Experimental results

formula, source, cohesive energy [kJ/mol]
"Sm (atomisation enthalpy at 298.15 K, 298 K)", measured, 206.7